Measured properties

Experiments find that MgO (polycrystal, Fe-doped, approximate, for Mg) has an activation energy of diffusion of 490 kJ/mol.

Experiment gives Cu (Fm-3m, fcc, for Cu) an activation energy of diffusion of 197.99 kJ/mol.

Experiment gives NaCl (for Cl, 770 to 1020 K) an activation energy of diffusion of 206 kJ/mol.

Experiment gives CdS (for Cu, 670 to 1020 K) an activation energy of diffusion of 73.4 kJ/mol.

Experiment gives Cu (Fm-3m, fcc, for O) an activation energy of diffusion of 66.9 kJ/mol.

Experiments find that Zn (for Hg, in the basal plane) has an activation energy of diffusion of 84.4 kJ/mol.

Experiments find that Fe (Fm-3m, γ, for B) has an activation energy of diffusion of 87.92 kJ/mol.

Experiments find that SiO2 (for He, 773 K) has an activation energy of diffusion of 23 kJ/mol.

Experiment gives Fe50.4Co49.6 (polycrystal, bcc, ferromagnetic, for Co, 1023 to 1123 K) an activation energy of diffusion of 247 kJ/mol.

Experiments find that V (for V, 1815 to 2115 K) has an activation energy of diffusion of 409.27 kJ/mol.

Experiments find that Ag (fcc, for Cu) has an activation energy of diffusion of 192.7 kJ/mol.

Experiments find that Tl (α, for Tl, along c, 423 to 498 K) has an activation energy of diffusion of 95.9 kJ/mol.

Experiments find that Pu (ε, interdiffusion, 0.48-2.6 at.% Ga, for Ga, 833 to 913 K) has an activation energy of diffusion of 55.3 kJ/mol.

Experiment gives Ca0.15Zr0.85O1.85 (Fm-3m, fluorite-cubic, high-temperature regime, disordered structure, for O) an activation energy of diffusion of 81.2 kJ/mol.

Experiment gives La0.6Sr0.4FeO3 (chemical diffusion, oxygen-deficient, for O) an activation energy of diffusion of 137 kJ/mol.

Experiment gives KAlSi3O8 (sanidine, for He, 453 to 1123 K) an activation energy of diffusion of 94 kJ/mol.

Experiments find that Fe (Im-3m, α, ferromagnetic, for Sb, 773 to 873 K) has an activation energy of diffusion of 269.9 kJ/mol.

Experiment gives Co0.995Ni0.005 (polycrystal, contains 0.1-0.2 Mg, for Ni) an activation energy of diffusion of 297.3 kJ/mol.

Experiment gives Co0.891Ni0.109 (for Co, 1417 to 1570 K) an activation energy of diffusion of 266.3 kJ/mol.

Experiments find that Cu0.972Al0.028 (polycrystal, for Cu, 1073 to 1313 K) has an activation energy of diffusion of 201 kJ/mol.

Experiments find that Fe (Im-3m, α, interstitial diffusion, slope read from Arrhenius plot of measured data, for N) has an activation energy of diffusion of 76.6 kJ/mol.

Experiment gives MnPt3 (polycrystal, for Mn, 1026 to 1283 K) an activation energy of diffusion of 222 kJ/mol.

Experiment gives Fe (Im-3m, ferrite (bcc), for Al) an activation energy of diffusion of 221.8 kJ/mol.

Experiments find that Al0.957Zn0.043 (for Zn, 633 to 883 K) has an activation energy of diffusion of 118.5 kJ/mol.

Experiments find that Cu (polycrystal, for V, 995 to 1342 K) has an activation energy of diffusion of 215 kJ/mol.

Experiment gives Pd (polycrystal, for Fe, 1373 to 1523 K) an activation energy of diffusion of 260 kJ/mol.

Experiments find that Th (Fm-3m, fcc, for Th) has an activation energy of diffusion of 320 kJ/mol.

Experiments find that Cu (for Co, 974 to 1350 K) has an activation energy of diffusion of 226 kJ/mol.

Experiments find that Cr (Im-3m, bcc, for C) has an activation energy of diffusion of 111 kJ/mol.

Experiment gives Fe0.9847Cr0.0153 (polycrystal, α, paramagnetic, for Fe) an activation energy of diffusion of 252.5 kJ/mol.

Experiments find that Nb0.05Ti0.95 (polycrystal, for Fe, 1123 to 1573 K) has an activation energy of diffusion of 138.6 kJ/mol.

Experiments find that SiO2 (amorphous, for O, 1473 to 1673 K) has an activation energy of diffusion of 453 kJ/mol.